In the laboratory, Na2Ca3Al2F14 (I213, verneite, mean of 6 in octahedron, for Al-F) shows a bond length of 1.8 Å. According to lab measurements, VO2 (P42/mnm, tetragonal rutile, metal-metal distance along rutile chain, for V-V) has a bond length of 2.9 Å. In the laboratory, Al2CoO4 (Fd-3m, spinel, for Co-O) shows a bond length of 2 Å. According to lab measurements, K3Ti(O2)2F3 (Cmc21, within peroxo group, for O-O) has a bond length of 1.5 Å. In the laboratory, Ba3NiO4 (for Ba-O) shows a bond length of 2.8 Å. According to lab measurements, MoAs2O7 (As3+ site, shortest of three, for As-O) has a bond length of 1.8 Å. In the laboratory, KMnCl3(H2O)2 (P-1, longer of two Mn-O distances, for Mn-O) shows a bond length of 2.2 Å. In the laboratory, B4C (icosahedron to three-atom chain, for B-C) shows a bond length of 1.6 Å. In the laboratory, CaF2 (Fm-3m, fluorite, for Ca-F) shows a bond length of 2.4 Å. According to lab measurements, CaU2O7 (R-3m, axial U-O bond, for U-O) has a bond length of 1.9 Å. According to lab measurements, Be (α, for Be-Be, 293 K) has a bond length of 2.2 Å. In the laboratory, Co2SiO4 (gamma, cation-oxygen distance, six-fold site mean, for Co-O) shows a bond length of 2.1 Å. According to lab measurements, BN (in-plane bond of layered form, for B-N) has a bond length of 1.4 Å. According to lab measurements, SbSBr (Pnma, BiSCl type, for Sb-Br) has a bond length of 2.9 Å. According to lab measurements, NaY(SO4)2(H2O) (shortest S-O distance, for S-O) has a bond length of 1.5 Å. According to lab measurements, Zn(N3)2(H2O)2.5 (P2/c, shorter of two Zn-O distances, for Zn-O) has a bond length of 2.2 Å. In the laboratory, Y3Al5O12 (Ia-3d, garnet, tetrahedral site, for Al-O) shows a bond length of 1.8 Å. According to lab measurements, PdO (P42/mmc, tetragonal, for Pd-O) has a bond length of 2 Å. According to lab measurements, Cs2B18O28 (P2221, β, mean, external bonds of boroxol ring 2, for B-O, 298 K) has a bond length of 1.3 Å. According to lab measurements, Er2Mn2O7 (pyrochlore, for Mn-O) has a bond length of 1.9 Å. In the laboratory, BaFe12O19 (P63/mmc, magnetoplumbite (M type), five-coordinate Fe (2b site) to O_R2, for Fe-O) shows a bond length of 1.9 Å. According to lab measurements, TeO2 (α, equatorial, two equal bonds, for Te-O) has a bond length of 1.9 Å. In the laboratory, InLiTe2 (I-42d, chalcopyrite, for In-Te) shows a bond length of 2.8 Å. In the laboratory, MgSiO3 (ilmenite, average distance, for Mg-O) shows a bond length of 2.1 Å. According to lab measurements, FeS (low-temperature distorted NiAs type, shortest Fe-Fe, within pair of basal layers, below clustering transition, for Fe-Fe, along c) has a bond length of 2.9 Å. According to lab measurements, Ag2S (acanthite, trigonal Ag site, shortest, for Ag-S) has a bond length of 2.5 Å. In the laboratory, Al5BO9 (mean over AlO4 tetrahedron, for Al-O, 298 K) shows a bond length of 1.7 Å. In the laboratory, YbH2 (for Yb-H) shows a bond length of 2.3 Å. In the laboratory, NiP2 (C2/c, PdP2 type, two of four bonds, for Ni-P, 298 K) shows a bond length of 2.2 Å. According to lab measurements, BaPt5 (P6/mmm, CaCu5 type, for Pt-Pt) has a bond length of 2.7 Å. According to lab measurements, B5H9 (I4mm, tetragonal, for B-H, 158 K) has a bond length of 1.2 Å. In the laboratory, Eu2SiO4 (β-Ca2SiO4 type, mean over SiO4 tetrahedron, for Si-O) shows a bond length of 1.6 Å.